Reported measurements

W (polycrystal, polycrystalline average) was studied experimentally, and its Young's modulus equals 390 GPa.